Measurements on MnTe2 (Pa-3, pyrite, C2) yield a Néel temperature of 87.2 K. By experiment, one obtains for Cr0.978Co0.022 a Néel temperature of 312 K. Measurements on Tb (helimagnetic to paramagnetic) yield a Néel temperature of 230 K. By experiment, one obtains for ErBa2Cu3O6.9 (Er moment ordering, superconducting sample, oxygen content approximate) a Néel temperature of 0.6 K. By experiment, one obtains for U0.5Th0.5Sb2 a Néel temperature of 104 K. By experiment, one obtains for K2MnF5(H2O) (three-dimensional ordering of chains) a Néel temperature of 17.6 K. Measurements on TbMnAl (Fd-3m, MgCu2 type) yield a Néel temperature of 34 K. Measurements on KNiF3 (perovskite) yield a Néel temperature of 253.5 K. Measurements on Dy (I) yield a Néel temperature of 174 K. By experiment, one obtains for CePt2 (Fd-3m, MgCu2 type) a Néel temperature of 1.6 K. By experiment, one obtains for Tb (P63/mmc, hcp, antiferromagnetic between 218 and 230 K, weak field) a Néel temperature of 230 K. By experiment, one obtains for CuFeO2 (delafossite, upper of two magnetic transitions, to partially disordered state) a Néel temperature of 16 K. Measurements on SmOFeAs (Fe sublattice ordering, approximate) yield a Néel temperature of 140 K. Measurements on CeAuSb2 (P4/nmm) yield a Néel temperature of 5.6 K. By experiment, one obtains for Ho2O2S (hexagonal) a Néel temperature of 2.5 K. By experiment, one obtains for Pr (polycrystal, dhcp, sample dependent; no magnetic order found in single crystals) a Néel temperature of 25 K. Measurements on FeO(OH) (Pnma, goethite, magnetic ordering temperature) yield a Néel temperature of 400 K. By experiment, one obtains for Sr3Ir2O7 (Ccce) a Néel temperature of 285 K. By experiment, one obtains for URh2Si2 (I4/mmm, ThCr2Si2 type) a Néel temperature of 130 K. Measurements on Rb2MnBr4(H2O)2 yield a Néel temperature of 3.33 K. By experiment, one obtains for Ni0.473Co0.527Cl2(H2O)6 a Néel temperature of 3.08 K. Measurements on Cr1.8Fe0.2O3 (R-3c, corundum) yield a Néel temperature of 235 K. By experiment, one obtains for DyMnO3 (P63cm, hexagonal) a Néel temperature of 57 K. Measurements on Gd2CoMnO6 (approximate) yield a Néel temperature of 115 K.